Ni (at the Curie point, 623 K) | measured | work function 5.05 eV
U | measured | work function 3.4 eV
GaN ((0001) face, n-type, Ga-polarity, cleaned surface) | measured | work function 3.5 eV
Ag (approximate value) | measured | work function 4.5 eV
Mg | measured | work function 3.4 eV
Th (outgassed surface) | measured | work function 3.35 eV
Cs (mean of literature values) | measured | work function 1.94 eV
Zr | measured | work function 4.13 eV